{"formula": "N2 (solid, at 93.9 torr)", "source": "experimental", "melting point [°C]": -210}
{"formula": "TaC (Fm-3m, NaCl type)", "source": "experimental", "melting point [°C]": 3880}
{"formula": "CaBr2 (orthorhombic)", "source": "experimental", "melting point [°C]": 742}
{"formula": "KThCl5", "source": "experimental", "melting point [°C]": 457}
{"formula": "Al2O3 (α)", "source": "experimental", "melting point [°C]": 2051}
{"formula": "Na3AlF6 (cryolite)", "source": "experimental", "melting point [°C]": 1009}
{"formula": "LiCl (Fm-3m, NaCl structure)", "source": "experimental", "melting point [°C]": 605}
{"formula": "Te (hexagonal)", "source": "experimental", "melting point [°C]": 453}
{"formula": "As2S2 (congruent)", "source": "experimental", "melting point [°C]": 321}
{"formula": "Rb (bcc)", "source": "experimental", "melting point [°C]": 38.89}
{"formula": "AgInTe2 (I-42d, chalcopyrite)", "source": "experimental", "melting point [°C]": 680}
{"formula": "Be(BH4)2 (melts with decomposition)", "source": "experimental", "melting point [°C]": 123}
{"formula": "In (freezing point, IPTS-68 scale)", "source": "experimental", "melting point [°C]": 156.63}
{"formula": "Sn (β, tetragonal)", "source": "experimental", "melting point [°C]": 232}
{"formula": "LiNbO3", "source": "experimental", "melting point [°C]": 1280}
{"formula": "NiO (Fm-3m, rocksalt)", "source": "experimental", "melting point [°C]": 1957}
{"formula": "B4C (boron carbide)", "source": "experimental", "melting point [°C]": 2490}
{"formula": "Mg12La (Mg12Ce(II) type, incongruent)", "source": "experimental", "melting point [°C]": 640}
{"formula": "S (β-S8)", "source": "experimental", "melting point [°C]": 119.6}
{"formula": "PCl5 (under 919 mm Hg pressure)", "source": "experimental", "melting point [°C]": 167}
{"formula": "MnTe2O5 (approximate, incongruent)", "source": "experimental", "melting point [°C]": 780}
{"formula": "LaSi2", "source": "experimental", "melting point [°C]": 1520}
{"formula": "ZnF2 (P42/mnm, SnO2 type)", "source": "experimental", "melting point [°C]": 872}
{"formula": "Cr2O3 (α-Al2O3 structure, approximate)", "source": "experimental", "melting point [°C]": 2435}
{"formula": "MgO (periclase)", "source": "experimental", "melting point [°C]": 2850}
{"formula": "CaFe2O4 (orthorhombic)", "source": "experimental", "melting point [°C]": 1250}
{"formula": "MgTi2O5 (Ti3O5 type)", "source": "experimental", "melting point [°C]": 1660}
{"formula": "V5Si3 (I4/mcm, W5Si3 type, congruent)", "source": "experimental", "melting point [°C]": 2010}
{"formula": "CoSi", "source": "experimental", "melting point [°C]": 1460}
{"formula": "Pt5Al21 (incongruent)", "source": "experimental", "melting point [°C]": 806}
{"formula": "Ni3B (orthorhombic)", "source": "experimental", "melting point [°C]": 1155}
{"formula": "Nb (Im-3m, bcc)", "source": "experimental", "melting point [°C]": 2477}